Experimental results

As measured, Ba0.7Sr0.3TiO3 (from permittivity maximum) is found to have a ferroelectric Curie temperature of 32 °C. As measured, Rb2ZnBr4 (incommensurate to commensurate ferroelectric transition) is found to have a ferroelectric Curie temperature of -86 °C. BaTiO3 (approximate, paraelectric to ferroelectric) was studied experimentally, and its ferroelectric Curie temperature equals 120 °C. As measured, LiNbO3 (doped with 5.01 mol% Mg, congruent Li/Nb 0.946) is found to have a ferroelectric Curie temperature of 1203 °C. As measured, Bi4Ti2.98W0.01Nb0.01O12 (ceramic) is found to have a ferroelectric Curie temperature of 655 °C. BaTiO3 (tetragonal perovskite, tetragonal to cubic transition, approximate) was studied experimentally, and its ferroelectric Curie temperature equals 120 °C. As measured, NaNH4SO4(H2O)2 is found to have a ferroelectric Curie temperature of -171 °C. As measured, Pb0.988(Ti0.48Zr0.52)0.976Nb0.024O3 (ceramic, perovskite, tetragonal) is found to have a ferroelectric Curie temperature of 365 °C. KNbO3 (perovskite, approximate, tetragonal to cubic transition) was studied experimentally, and its ferroelectric Curie temperature equals 435 °C. KNbO3 (approximate) was studied experimentally, and its ferroelectric Curie temperature equals 435 °C. As measured, LiNbO3 (trigonal) is found to have a ferroelectric Curie temperature of 1210 °C. Sr2Bi4Ti5O18 (ceramic, approximate, from dielectric peak) was studied experimentally, and its ferroelectric Curie temperature equals 290 °C. As measured, BaMg0.3102Ti0.6898O3 (ceramic, tetragonal perovskite, mixed oxide method, sintered at 1200 C) is found to have a ferroelectric Curie temperature of 120 °C. As measured, Pb1.1Ti0.2Nb1.8O6 (at Ti solubility limit) is found to have a ferroelectric Curie temperature of 590 °C. As measured, (BiFeO3)0.71(BaTiO3)0.29 (ceramic, with 1.0% MnO2 added) is found to have a ferroelectric Curie temperature of 512 °C. As measured, Pb(Zn0.3333Nb0.6667)O3 (perovskite, relaxor, diffuse transition) is found to have a ferroelectric Curie temperature of 140 °C.